Experimental results

[lab-measured] LaFeO3 (orthorhombic perovskite, for Fe): ordered moment = 4.4 μB
[lab-measured] NdRu2Ge2 (ferromagnetic state below 10 K, for Nd, along c): ordered moment = 3.6 μB
[lab-measured] HoFe2Si2 (for Ho): ordered moment = 7.4 μB
[lab-measured] DyCrO3 (orthorhombic perovskite, for Cr): ordered moment = 2.8 μB